Experimental results

C (Fd-3m, diamond, IR window material) | lab-measured | refractive index 2.38